As measured, C (amorphous, 400 K) is found to have a thermal conductivity of 1.89 W/(m K). WSi2 (298 K) was studied experimentally, and its thermal conductivity equals 46 W/(m K). As measured, BeO (ceramic, 100% BeO ceramic, 333 K) is found to have a thermal conductivity of 209 W/(m K). As measured, SiO2 (amorphous, fused quartz, 293 K) is found to have a thermal conductivity of 1.5 W/(m K). As measured, Nb (99.92% purity, 673 K) is found to have a thermal conductivity of 57.3 W/(m K). CoGe1.5Te1.5 (R-3, ternary skutterudite, rhombohedral, 300 K) was studied experimentally, and its thermal conductivity equals 1.5 W/(m K). MgO (ceramic, brick, density 3.50 g/cm3, not fully dense, 1473 K) was studied experimentally, and its thermal conductivity equals 5.234 W/(m K). W (1500 K) was studied experimentally, and its thermal conductivity equals 99.2 W/(m K). Al2O3 (ceramic, 99.5% pure, 3.89 g/cm3, 673 K) was studied experimentally, and its thermal conductivity equals 12.6 W/(m K). As measured, Bi2Te2.7Se0.3 (polycrystal, total, mean grain size 30 um) is found to have a thermal conductivity of 1.6 W/(m K). AlN (ceramic, 1273 K) was studied experimentally, and its thermal conductivity equals 50 W/(m K). Gd3Ga5O12 (Ia-3d, garnet) was studied experimentally, and its thermal conductivity equals 7.05 W/(m K). As measured, MgAl2O4 (ceramic, spinel, 298 K) is found to have a thermal conductivity of 18 W/(m K). As measured, Sn (473 K) is found to have a thermal conductivity of 58 W/(m K). Cu (1089 K) was studied experimentally, and its thermal conductivity equals 346 W/(m K). As measured, Sn (I41/amd, β (white tin), tetragonal, 233 K) is found to have a thermal conductivity of 65.32 W/(m K).